Values from experiment

compound & method & reflectance [%] \\
\hline
Cu (film, at 397 nm) & experiment & 46.4 \\
Ni3S4 (at 589 nm, polydymite) & experiment & 47.3 \\
Rh (film, at 5000 nm, evaporated film) & experiment & 94.5 \\
Cu (film, at 2000 nm) & experiment & 97.8 \\
Bi4TeS2 (R-3m, at 580 nm, joséite, R2, higher of two polarisations, natural mineral) & experiment & 61.1 \\
Pt (at 600 nm, electrolytic, polished) & experiment & 64.2 \\
Bi (R-3m, red light, mean over orientations) & experiment & 65 \\
NH4Cl (at 83000 nm, solid, residual-ray band) & experiment & 32.3 \\